Measured properties

[measured] CsH (Fm-3m, rock-salt, 298 K): formation enthalpy = -54.2 kJ/mol
[measured] TeI4 (average from literature data): formation enthalpy = -41.1 kJ/mol
[measured] Fe2O3 (298 K): formation enthalpy = -806 kJ/mol
[measured] RbH: formation enthalpy = -54.3 kJ/mol
[measured] Cr2Ta: formation enthalpy = -27 kJ/mol
[measured] Ag2SeO3: formation enthalpy = -365.44 kJ/mol
[measured] ReO3 (ReO3 type): formation enthalpy = -605 kJ/mol
[measured] Sr(NO3)2(H2O)4: formation enthalpy = -2155 kJ/mol
[measured] B4Si (298 K): formation enthalpy = -86.56 kJ/mol
[measured] NaClO3 (298 K): formation enthalpy = -365 kJ/mol
[measured] CdGeAs2: formation enthalpy = -64.8 kJ/mol
[measured] UO3 (γ, 298.15 K): formation enthalpy = -1223.8 kJ/mol
[measured] AgF(H2O)2 (298 K): formation enthalpy = -799.7 kJ/mol
[measured] PbB4O7 (298 K): formation enthalpy = -2858 kJ/mol
[measured] AuF3: formation enthalpy = -363 kJ/mol
[measured] NaBr (Fm-3m, B1, 298 K): formation enthalpy = -359.8 kJ/mol